Laboratory data

Q: What cohesive energy has been measured for Ne (solid, 0 K)?
A: 0.0216 eV per atom.

Task: give the experimental result for GaAs (bulk 3D crystal).
Answer: cohesive energy 3.26 eV per atom

Task: give the experimental result for I (sublimation enthalpy to monatomic gas at 298 K, 298 K).
Answer: cohesive energy 1.107 eV per atom

Task: give the experimental result for GeS2.
Answer: cohesive energy 3.63 eV per atom

Task: give the experimental result for Ta2O5 (atomization enthalpy at 298 K, from measured heats, 298 K).
Answer: cohesive energy 7.16 eV per atom

Task: give the experimental result for ZnTe.
Answer: cohesive energy 2.31 eV per atom

Q: What cohesive energy has been measured for Hf (heat of condensation)?
A: 6.33 eV per atom.

Task: give the experimental result for V (heat of condensation).
Answer: cohesive energy 5.29 eV per atom